Reported measurements

In the laboratory, ZnS (at 589.3 nm, birefringent form, along c) shows a refractive index of 2.378.
According to lab measurements, K0.36(NH4)0.64Al(SO4)2(H2O)12 (at 431 nm, alum, relative to air, 287 to 290 K) has a refractive index of 1.4685.